Experimental results

Experiments find that Pb has a heat of fusion of 4.8 kJ/mol.
Experiment gives NH3 (solid) a heat of fusion of 5.7 kJ/mol.
Experiments find that Zn (P63/mmc, hcp) has a heat of fusion of 7.3 kJ/mol.
Experiments find that O2 (cubic) has a heat of fusion of 0.44 kJ/mol.
Experiments find that HI has a heat of fusion of 2.9 kJ/mol.
Experiments find that Li2B4O7 (tetragonal) has a heat of fusion of 120 kJ/mol.
Experiment gives CdSb a heat of fusion of 32 kJ/mol.
Experiments find that GaCl3 has a heat of fusion of 11 kJ/mol.
Experiment gives TeO2 (tetragonal) a heat of fusion of 29 kJ/mol.
Experiment gives H2O (ice, at the melting point) a heat of fusion of 6 kJ/mol.
Experiments find that NH2OH (solid) has a heat of fusion of 16 kJ/mol.
Experiments find that GaCl3 has a heat of fusion of 11 kJ/mol.